Measured properties

LuF3 | experimental | heat of fusion 30.3 kJ/mol
AlCl3 | experimental | heat of fusion 36 kJ/mol
Pd | experimental | heat of fusion 17 kJ/mol
BCl3 | experimental | heat of fusion 2.11 kJ/mol
TlNO3 (cubic) | experimental | heat of fusion 8.83 kJ/mol
K2CrO4 | experimental | heat of fusion 28.9 kJ/mol
MgSiO3 (enstatite) | experimental | heat of fusion 73.2 kJ/mol
TiO2 | experimental | heat of fusion 64.85 kJ/mol
SrBr2 | experimental | heat of fusion 10.46 kJ/mol
H2S (cubic) | experimental | heat of fusion 2.38 kJ/mol
Sb (trigonal) | experimental | heat of fusion 19.8 kJ/mol
Li (Im-3m, bcc) | experimental | heat of fusion 2.93 kJ/mol
Ge | experimental | heat of fusion 37.45 kJ/mol
CdBr2 | experimental | heat of fusion 33 kJ/mol
Sb2O3 | experimental | heat of fusion 54.95 kJ/mol
Cs2CrO4 | experimental | heat of fusion 35.3 kJ/mol
Mn | experimental | heat of fusion 13.4 kJ/mol
Y | experimental | heat of fusion 11.51 kJ/mol
TeCl4 | experimental | heat of fusion 18.9 kJ/mol
SbF3 (orthorhombic) | experimental | heat of fusion 21.3 kJ/mol
Zn | experimental | heat of fusion 6.57 kJ/mol
TbI3 | experimental | heat of fusion 57.3 kJ/mol
Sb2Se3 (Pnma) | experimental | heat of fusion 53.8 kJ/mol
BaO (cubic) | experimental | heat of fusion 58.6 kJ/mol